Laboratory data

compound, source, activation energy of diffusion [eV]
"Si (approximate value, for Si)", measured, 4.9
"Hg0.8Cd0.2Te (fast component, independent of Hg pressure, for Cd, 623 to 773 K)", measured, 1.7
Ge (for Sb), measured, 2.4934
"Si (heavily doped p-type, interstitial diffusion, for Cu, 673 to 973 K)", measured, 0.43
"KBr (without irradiation, for Al, 673 to 923 K)", measured, 0.61
"Au0.51Zn0.49 (β', for Au, 701 to 923 K)", measured, 1.383
Si (for Ge), measured, 5.14
"Si (interstitial oxygen hopping between bond-centre sites, for O, 653 K)", measured, 2.54